Values from experiment

Q: What unit cell has been measured for YBa2Cu3O7 (polycrystal, orthorhombic)?
A: a = 3.831 Å, b = 3.888 Å, c = 11.674 Å.

Task: give the experimental result for Tl2Cl3 (P-31c).
Answer: unit cell a = 14.33 Å, c = 25.15 Å

Task: give the experimental result for TlBr (Pm-3m, CsCl type, 298 K).
Answer: unit cell a = 3.97 Å

Task: give the experimental result for RbC16.
Answer: unit cell a = 4.95 Å, c = 17.99 Å